Measurements on Ho3Ni13B2 (P6/mmm, 298 K) yield a unit cell of a = 4.94 Å, c = 10.9 Å.

By experiment, one obtains for Mn(OH)Cl (α, β-Zn(OH)Cl type) a unit cell of a = 6.07 Å, b = 6.91 Å, c = 11.46 Å.

Measurements on NaCl (Fm-3m, rock salt) yield a unit cell of a = 5.63 Å.

By experiment, one obtains for USn3 (Pm-3m, L12) a unit cell of a = 4.62 Å.

Measurements on PbCa0.25Mn0.25Ta0.5O3 (pyrochlore type, anion-deficient, pseudocubic cell) yield a unit cell of a = 10.5 Å.

By experiment, one obtains for Mo6Se5I3 a unit cell of a = 10.02 Å, c = 10.73 Å.

By experiment, one obtains for SiO2 (quartz, natural mineral) a unit cell of a = 4.9 Å.

Measurements on Ba5Bi3 (P63/mcm, Mn5Si3 type) yield a unit cell of a = 10.13 Å, c = 7.79 Å.

Measurements on La2S3 (I-43d, γ, Th3P4 type) yield a unit cell of a = 8.72 Å.

Measurements on LiB3O5 (orthorhombic) yield a unit cell of a = 8.45 Å, b = 7.38 Å, c = 5.14 Å.

By experiment, one obtains for La4Ge3S12 (rhombohedral, hexagonal axes) a unit cell of a = 19.4 Å, c = 8.1 Å.

Measurements on Mg5(SiO4)2F2 (chondrodite, P21/b setting, monoclinic angle alpha 109.2 deg) yield a unit cell of a = 4.72 Å, b = 10.25 Å, c = 7.79 Å.

Measurements on PdSn2 (low-temperature, tI48) yield a unit cell of a = 6.49 Å, c = 24.39 Å.

By experiment, one obtains for Er0.8Pr0.2Ba2Cu3O7 (powder, fully oxidised, oxygen content 7.00 ± 0.04, 298 K) a unit cell of a = 3.82 Å, b = 3.89 Å, c = 11.68 Å.

By experiment, one obtains for FeSn (P6/mmm, β, CoSn type (B35)) a unit cell of a = 5.3 Å, c = 4.45 Å.

By experiment, one obtains for Al4Ce (orthorhombic) a unit cell of a = 4.34 Å.

Measurements on LiGaS2 yield a unit cell of c = 6.24 Å.

Measurements on Co8As3O16 (R-3m, cobalt aerugite, hexagonal axes) yield a unit cell of a = 6.05 Å, c = 28.06 Å.

By experiment, one obtains for PbU2Se5 a unit cell of a = 8.61 Å, b = 7.79 Å, c = 12.27 Å.

Measurements on Al2O3 (α) yield a unit cell of a = 4.8 Å, c = 13 Å.

By experiment, one obtains for C37.1EuCl3 (stage 3 graphite intercalation compound, c-axis identity period (layer repeat)) a unit cell of c = 16.3 Å.

Measurements on SrTiO3 (cubic cell) yield a unit cell of a = 3.9 Å.

Measurements on InBi yield a unit cell of a = 5.01 Å, c = 4.78 Å.

Measurements on BaCO3 (aragonite type) yield a unit cell of a = 5.31 Å, b = 8.89 Å, c = 6.43 Å.